formula & method & Grüneisen parameter \\
\hline
Sc (298 K) & experiment & 1.16 \\
PbMoO4 (Hill average from single-crystal elastic constants, 298 K) & experiment & 1.362 \\
Bi2Te3 (along c, 300 K) & experiment & 1.86 \\
Mg2SiO4 (wadsleyite, 300 K) & experiment & 1.26 \\
U & experiment & 1.83 \\
Xe (solid, free-standing crystal, 54 K) & experiment & 2.65 \\
GaAs (220 K) & experiment & 0.75 \\
Pb (fcc, from expansion, compressibility and heat capacity, 298 K) & experiment & 2.73 \\
CsCl (CsCl type, 270 K) & experiment & 2.06 \\
MnF2 (P42/mnm, rutile, using Hill average bulk modulus, 293 K) & experiment & 0.626 \\
Ir (Fm-3m, fcc) & experiment & 2.54 \\
RbCdF3 & experiment & 1.06 \\
C (graphite, along c) & experiment & 0.38 \\
Fe3Al2Si3O12 (garnet, 298 K) & experiment & 1.06 \\
V (bcc) & experiment & 1.36 \\
Al & experiment & 2.1 \\
Ag (lattice part, limit T near 0 K, as -dlnTheta0/dlnV) & experiment & 2.2 \\
Na (from thermal expansion, compressibility and heat capacity) & experiment & 1.25 \\
Al2O3 (R-3c, α-Al2O3 (trigonal), from Hill average bulk modulus, 300 K) & experiment & 1.279 \\
Eu (bcc) & experiment & 1.6 \\
Al (ambient density, from static thermodynamic data) & experiment & 2.16 \\
Ar (Fm-3m, fcc, 8 K) & experiment & 2.6 \\
Al2O3 (α) & experiment & 1.32 \\
MgAl2O4 (Fd-3m, spinel, natural ordered spinel, 488 K) & experiment & 1.3 \\
EuF2 (Fm-3m, CaF2 structure, thermodynamic) & experiment & 1.17 \\
CaCO3 (R-3c, calcite, 298 K) & experiment & 0.51 \\
Cr0.95V0.05 (Im-3m, bcc, 293 K) & experiment & 1.45 \\
SiC (300 K) & experiment & 0.76 \\
MgAl2O4 (Fd-3m, spinel, natural ordered spinel, 943 K) & experiment & 1.27 \\
RbBr (Fm-3m, NaCl structure, thermodynamic, 298 K) & experiment & 1.43 \\
Pd (fcc) & experiment & 2.23 \\
Mg1.8Fe0.2SiO4 (Pnma, olivine, 1500 K) & experiment & 1.06 \\